Measured properties

[experimental] GaP: Young's modulus = 140 GPa